Laboratory data

Q: What unit cell has been measured for Mn3N2 (L'6)?
A: a = 4.19 Å, c = 4.03 Å.

Task: give the experimental result for Ba10(P0.20Mn0.80O4)6F2 (P63/m, apatite).
Answer: unit cell a = 10.3 Å, c = 7.825 Å

Task: give the experimental result for RbSH (Fm-3m, rock-salt).
Answer: unit cell a = 6.93 Å

Q: What unit cell has been measured for MnSb (P63/mmc, NiAs type (B8), at about 50 at.% Sb)?
A: a = 4.128 Å, c = 5.789 Å.